Laboratory data

Experiments find that Fe0.6Co0.4 (293 K) has a magnetic anisotropy constant of 0.0045 MJ/m³.
Experiment gives GdMn2Ge2 (K1) a magnetic anisotropy constant of 0.54 MJ/m³.
Experiments find that Fe3B (298 K) has a magnetic anisotropy constant of -0.3 MJ/m³.
Experiments find that Ni0.3Zn0.45Fe2.25O4 (K1, 293 K) has a magnetic anisotropy constant of -0.0017 MJ/m³.
Experiments find that Li0.5Fe2.5O4 (spinel, 77 K) has a magnetic anisotropy constant of -0.0127 MJ/m³.
Experiments find that Gd0.8Er2.2Fe4.5Ga0.5O12 (film, garnet, cubic K1, epitaxial (111) film, 298 K) has a magnetic anisotropy constant of -0.000185 MJ/m³.
Experiments find that Sm0.85Tm2.15Fe5O12 (film, garnet, uniaxial growth-induced Ku, epitaxial film) has a magnetic anisotropy constant of 0.0191 MJ/m³.
Experiment gives Mn5Ge3 (P63/mcm, hexagonal Mn5Si3 (D8_8) type, c-axis easy, 300 K) a magnetic anisotropy constant of 0.03 MJ/m³.
Experiment gives Nd2Fe17N2.7 (298 K) a magnetic anisotropy constant of -6.8 MJ/m³.
Experiments find that Sm0.3Lu0.3Y1.48Ca0.92Ge0.92Fe4.08O12 (film, garnet, uniaxial anisotropy of bubble film) has a magnetic anisotropy constant of 0.002 MJ/m³.
Experiment gives Fe0.65Co0.35 (Im-3m, bcc, approximate) a magnetic anisotropy constant of 0.02 MJ/m³.
Experiment gives Fe3O4 (K1, 298 K) a magnetic anisotropy constant of -0.012 MJ/m³.
Experiments find that Co (P63/mmc, hcp, uniaxial perpendicular anisotropy Ku, 293 K) has a magnetic anisotropy constant of 0.41 MJ/m³.
Experiment gives Fe (cubic, 298 K) a magnetic anisotropy constant of 0.0481 MJ/m³.
Experiments find that Co (Fm-3m, fcc, K1, 973 K) has a magnetic anisotropy constant of -0.006 MJ/m³.
Experiment gives Ni80Fe20 (cubic, 298 K) a magnetic anisotropy constant of -0.0005 MJ/m³.
Experiments find that Y1.8Bi0.63Lu0.56Fe4.06Al0.83O12 (film, garnet, uniaxial perpendicular anisotropy Ku, epitaxial film on GGG) has a magnetic anisotropy constant of 0.0018 MJ/m³.
Experiments find that Fe0.8Si0.2 (bcc, K1, approximate value) has a magnetic anisotropy constant of 0.008 MJ/m³.
Experiment gives Fe3O4 (cubic, K1, 298 K) a magnetic anisotropy constant of -0.0118 MJ/m³.
Experiments find that FePd (P4/mmm, L1_0, 298 K) has a magnetic anisotropy constant of 1.8 MJ/m³.
Experiment gives Co65Cr20Pt15 a magnetic anisotropy constant of 0.25 MJ/m³.
Experiment gives YCo5 (298 K) a magnetic anisotropy constant of 5.5 MJ/m³.
Experiments find that MnAlGe (tetragonal, K1, easy axis c, 298 K) has a magnetic anisotropy constant of 0.53 MJ/m³.
Experiments find that Fe14Gd2B (K1, 300 K) has a magnetic anisotropy constant of 1 MJ/m³.